compound	elastic constant C44 (experimental) [GPa]
SrSO4 (celestite, 298 K)	13.5
KF (300 K)	12.5
Al (extrapolated to 0 K, 0 K)	31
SiO2 (quartz)	57.94
UPt3 (hexagonal, shear wave along c)	37.2
Cu (10 K)	81.8
In (extrapolated to 0 K, normal state, 0 K)	7.97
MgO (1300 K)	141.3
Ag0.9647Zn0.0353 (298 K)	46.1
V (adiabatic, 293 K)	42.55
Si (398 K)	78.78
NaCl (Fm-3m, NaCl structure, adiabatic, 298 K)	12.65
U (α, adiabatic, 298 K)	124.44
Si (Fd-3m, diamond)	79.51
Fe0.91Si0.09 (cubic, 298 K)	124.6
Li2B4O7	55